Reported measurements

BaTiO3 (perovskite, UV-vis absorption edge) was studied experimentally, and its optical gap equals 3.3 eV. ZnS (film, cubic, layer in ZnSe/ZnS bilayer, optical transmission) was studied experimentally, and its optical gap equals 3.65 eV. Si was studied experimentally, and its optical gap equals 1.11 eV. As measured, WO3 (film, sol-gel, crystallized, highest annealing temperature (500 C), UV spectrophotometry) is found to have an optical gap of 3.3 eV. As measured, AgGaGeS2Se2 (150 K) is found to have an optical gap of 2.48 eV. As measured, ZnO (film, Ga-doped, N-implanted 2e16 cm-2, annealed in N2 at 400 C, direct, optical transmittance) is found to have an optical gap of 3.23 eV. Al2O3 (R-3c, α, optical absorption edge) was studied experimentally, and its optical gap equals 8.8 eV. InSb (minimum photon energy for interband absorption, 298 K) was studied experimentally, and its optical gap equals 0.18 eV. Zn(OH)F (direct transition assumed in Tauc analysis, UV-Vis Tauc plot, 298 K) was studied experimentally, and its optical gap equals 3.6 eV. Si0.4N0.6 (amorphous, film, hydrogenated) was studied experimentally, and its optical gap equals 3.0 eV. As measured, ZnGeN2 (Pna21, film, orthorhombic Pna21, approximate, PLE peak, MOCVD film on sapphire, unintentionally n-type, photoluminescence excitation, 298 K) is found to have an optical gap of 3.4 eV. As measured, CuInSe2 (approximate) is found to have an optical gap of 1.1 eV. As measured, CuIn0.84Ga0.16Se2 (film, grown by electrodeposition) is found to have an optical gap of 1.07 eV. As measured, CuWO4 (film, polycrystalline, annealed at 500 C in argon) is found to have an optical gap of 2.2 eV. Na0.891K0.009Ba0.1Nb0.9Ti0.1O3 (ceramic, direct-gap Tauc extrapolation, UV-visible Tauc plot) was studied experimentally, and its optical gap equals 3.45 eV. As measured, Ni(OH)2 (approximate, p-type, discharged electrode material, optical absorption) is found to have an optical gap of 3.7 eV.